{"formula": "Fe2.75Cr0.25Al0.5Si0.5 (Fm-3m, powder, DO3, Fe on (A,C) sites, nominal composition, for Fe, 10 K)", "source": "experimental", "ordered moment [μB]": 1.45}
{"formula": "NdCo2.5Fe1.5B (1a site, for Nd, 2 K)", "source": "experimental", "ordered moment [μB]": 2.3}
{"formula": "Mn3.5Co0.5N (Pm-3m, powder, antiperovskite, Mn(II), corner 1a site half occupied by Co, canted antiferromagnetic phase, for Mn, 130 K)", "source": "experimental", "ordered moment [μB]": 4.4}
{"formula": "CsMnCl3(H2O)2 (for Mn, 0 K)", "source": "experimental", "ordered moment [μB]": 4}
{"formula": "DyBa2Cu3O7 (rare-earth sublattice, ordered state, for Dy, along c)", "source": "experimental", "ordered moment [μB]": 7.2}
{"formula": "Sm (rhombohedral, for Sm)", "source": "experimental", "ordered moment [μB]": 0.1}
{"formula": "HoCo3B2 (for Ho, 4.5 K)", "source": "experimental", "ordered moment [μB]": 5.08}
{"formula": "Ni3Mn (powder, ordered, W = 0.905, for Ni)", "source": "experimental", "ordered moment [μB]": 0.3}
{"formula": "MgCu2O3 (very low temperature, for Cu)", "source": "experimental", "ordered moment [μB]": 0.32}
{"formula": "Y(Mn0.9Fe0.1)12 (I4/mmm, 8j site, average over Mn and Fe, for Mn/Fe, 78 K)", "source": "experimental", "ordered moment [μB]": 0.89}
{"formula": "Fe2O3 (R-3c, hematite, for Fe)", "source": "experimental", "ordered moment [μB]": 4.64}
{"formula": "TbSb (Fm-3m, for Tb, 0 K)", "source": "experimental", "ordered moment [μB]": 8.2}
{"formula": "YBa2Cu2.98Fe0.02O6.1 (saturation, M2 site (Cu2 planes), site average with Fe, for Cu)", "source": "experimental", "ordered moment [μB]": 0.54}
{"formula": "Mn (α, site IV1, noncollinear antiferromagnetic state, Freeman-Watson form factor, for Mn)", "source": "experimental", "ordered moment [μB]": 0.17}
{"formula": "Tb4La (R-3m, for Tb)", "source": "experimental", "ordered moment [μB]": 6.8}
{"formula": "FeTe (approximate value, slight excess Fe, for Fe)", "source": "experimental", "ordered moment [μB]": 2}
{"formula": "Fe2As (P4/nmm, Cu2Sb type, site M(I), for Fe)", "source": "experimental", "ordered moment [μB]": 1.28}
{"formula": "UPd2Al3 (for U, along [100])", "source": "experimental", "ordered moment [μB]": 0.83}
{"formula": "RbMnCl3 (from (100)+(003)+(101) magnetic lines, for Mn, 4.2 K)", "source": "experimental", "ordered moment [μB]": 3.9}
{"formula": "Mn27Si47 (for Mn, 4 K)", "source": "experimental", "ordered moment [μB]": 0.056}
{"formula": "KMnCl3 (Pnma, orthorhombic, for Mn, 1.4 K)", "source": "experimental", "ordered moment [μB]": 3.78}
{"formula": "Pd2MnAl (disordered, for Mn)", "source": "experimental", "ordered moment [μB]": 4.4}
{"formula": "V2O3 (monoclinic, low-temperature phase, for V)", "source": "experimental", "ordered moment [μB]": 1.2}
{"formula": "NiS2 (Pa-3, pyrite, antiferromagnetic moment, for Ni)", "source": "experimental", "ordered moment [μB]": 1.2}
{"formula": "FeCo (ordered alloy, for Fe)", "source": "experimental", "ordered moment [μB]": 2.9}
{"formula": "Ni2MnGa (Fm-3m, L2_1, extrapolated to 0 K, for Mn)", "source": "experimental", "ordered moment [μB]": 2.74}
{"formula": "Ni3Fe (Pm-3m, Cu3Au type, ordered state, for Ni)", "source": "experimental", "ordered moment [μB]": 0.62}
{"formula": "NiCo (for Ni)", "source": "experimental", "ordered moment [μB]": 0.6}
{"formula": "Fe (Im-3m, bcc, for Fe)", "source": "experimental", "ordered moment [μB]": 2.22}
{"formula": "Dy2Co7B3 (1b site, for Dy, 2 K)", "source": "experimental", "ordered moment [μB]": 8.2}
{"formula": "NdNi2Ge2 (for Nd)", "source": "experimental", "ordered moment [μB]": 3.22}
{"formula": "LuMnO3 (P63cm, hexagonal, for Mn, 4.2 K)", "source": "experimental", "ordered moment [μB]": 3.7}